Reported measurements

- Eu0.1Gd0.9Ba2Cu3O7 (approximate saturation value, transferred field at nonmagnetic Eu3+ site, for Eu, 0 K): hyperfine field (measured) 3 T
- FeOOH (akaganeite, second of three components, for Fe, 77 K): hyperfine field (measured) 46 T
- Pr2Ba4Cu7O14.5 (powder, planar Cu site, first of two inequivalent, for Cu): hyperfine field (measured) 7.1 T
- (Fe0.9Ni0.1)4N (Pm-3m, powder, γ' perovskite-type, FeI site, for Fe, 4.2 K): hyperfine field (measured) 40 T
- Bi0.475Dy0.025Pb0.5Fe0.75Nb0.25O3 (P4mm, ceramic, tetragonal perovskite, subspectrum S3, 34.1% area, for Fe, 77 K): hyperfine field (measured) 52 T
- Fe (bulk substitutional lattice site, field opposite to magnetisation, for Fe, 4 K): hyperfine field (measured) 33 T
- FeNi3 (component of multiphase Ni0.50Fe0.50Si2 sample, for Fe, 298 K): hyperfine field (measured) 30 T
- YCo12B6 (18g site, average, for Co, 4.2 K): hyperfine field (measured) 3.3 T
- Ni (dilute Fe-57 impurity in Ni foil, for Fe, 298 K): hyperfine field (measured) 26 T
- Fe3O4 (Fd-3m, magnetite, second of two components, for Fe, 295 K): hyperfine field (measured) 46 T
- Zn0.6Fe2.4O4 (powder, spinel, octahedral B site, average of field distribution, fine co-precipitated powder, for Fe, 298 K): hyperfine field (measured) 33 T
- FeF3 (P6/mmm, hexagonal tungsten bronze, for Fe, 4.2 K): hyperfine field (measured) 56 T